Laboratory data

composition, source, ordered moment [μB]
"Nd2Co9.8Fe4.2B (g site, for Nd, 293 K)", lab-measured, 1.8
"CePd2Si2 (for Ce, 4.2 K)", lab-measured, 0.66
"NiCrO4 (Cmcm, orthorhombic, for Ni, 4.2 K)", lab-measured, 1.28
"YBa2Cu2.7Fe0.3O6.42 (powder, saturation, Cu2 plane site, mixed Cu/Fe, for Cu)", lab-measured, 0.46